Reported measurements

When BaSO4 (Pnma, at 656 nm, barite, middle principal value) is measured, the refractive index is 1.6346.
When CaAlB3O7 (Cmme, at 589 nm, johachidolite, middle principal value) is measured, the refractive index is 1.717.
Researchers measured Ca4B10O19(H2O)20 (at 589 nm, tertschite, greatest principal value) and found that its refractive index is 1.517.
Researchers measured CsBF4 (orthorhombic, single value listed) and found that its refractive index is 1.35.
When SiO2 (at 589 nm, low (α) quartz, mean refractive index) is measured, the refractive index is 1.55.
Researchers measured H2O (ice, yellow light) and found that its refractive index is 1.3087.
Researchers measured CeFCO3 (at 589 nm, bastnaesite, along c) and found that its refractive index is 1.817.
Researchers measured CaO (lime, average index) and found that its refractive index is 1.84.
Researchers measured Nd2O3 (at 589 nm, cation coordination 6, mean if anisotropic) and found that its refractive index is 1.93.
Researchers measured Na3Fe(SO4)3(H2O)3 (at 589 nm, greatest principal value) and found that its refractive index is 1.614.
Researchers measured Al2(PO4)(OH)3(H2O) (at 589 nm, senegalite, middle principal value) and found that its refractive index is 1.566.
Researchers measured SrTiO3 (at 589 nm, Verneuil boule) and found that its refractive index is 2.409.
When MnBePO4(OH) (at 589 nm, vayrynenite, middle principal value) is measured, the refractive index is 1.662.
When Lu2O3 (at 589 nm) is measured, the refractive index is 1.9349.
Researchers measured Rb2Fe(SO4)2(H2O)6 (at 434 nm, greatest principal value) and found that its refractive index is 1.508.
When HfO2 (film, at 550 nm, dip-coated film, traces of Cl) is measured, the refractive index is 2.04.